Measured properties

[experimental] TbNiSi2 (Cmcm, CeNiSi2 type, for Tb): effective paramagnetic moment = 9.84 μB
[experimental] Nb3Cl8 (per Nb3 cluster, not per Nb atom, for Nb, 298 K): effective paramagnetic moment = 1.86 μB
[experimental] YBa2Cu3O6.41 (polycrystal, orthorhombic, fit includes temperature-independent susceptibility, for Cu): effective paramagnetic moment = 0.31 μB
[experimental] PbGd3Nb6Cl15O6 (powder, per Gd ion, Curie law fit, for Gd): effective paramagnetic moment = 7.5 μB